formula & method & unit cell \\
\hline
Ni2P (P-62m, powder, Fe2P type) & experiment & a = 5.859 Å \\
Gd2Si2O7 (orthorhombic) & experiment & a = 13.87 Å, b = 5.073 Å, c = 8.33 Å \\